Researchers measured TaON (powder, diffuse reflectance onset) and found that its optical gap is 2.5 eV.
Researchers measured MgO (Fm-3m, rocksalt, direct, excitonic gap, 85 K) and found that its optical gap is 7.67 eV.
Researchers measured SnO2 (film, spray-deposited, undoped) and found that its optical gap is 3.69 eV.
Researchers measured ZnTe (film, direct, sputtered at highest substrate temperature, Tauc plot) and found that its optical gap is 2.42 eV.
When Si (amorphous, film, hydrogenated (a-Si:H), undoped) is measured, the optical gap is 1.74 eV.
When Cd0.95In0.05O (n-type, Burstein-Moss shifted) is measured, the optical gap is 3.11 eV.
Researchers measured BiCuSO (powder, approximate, optical absorption spectroscopy, 298 K) and found that its optical gap is 1.1 eV.
When C (Fd-3m, diamond, absorption edge, 298 K) is measured, the optical gap is 5.5 eV.
Researchers measured LaCuOSe (film, Mg-doped, degenerate p-type, 40 nm thick) and found that its optical gap is 2.8 eV.
When AlN (film, principal absorption edge, optical absorption, 298 K) is measured, the optical gap is 6.2 eV.
Researchers measured Cu2O (film, cubic, electrodeposited, annealed in Ar, trace metallic Cu, diffuse reflectance) and found that its optical gap is 2.0 eV.
When ZnO (P63mc, film, 1.4e+20 carriers per cm³, wurtzite, direct, 0.7 at.% F-doped, n-type, band-filling shifted, Tauc plot) is measured, the optical gap is 3.41 eV.
When TiO2 (I41/amd, film, anatase, undoped, sputtered) is measured, the optical gap is 3.4 eV.
Researchers measured Mg2GeO4 (Fd-3m, film, spinel, spectroscopic ellipsometry) and found that its optical gap is 5.1 eV.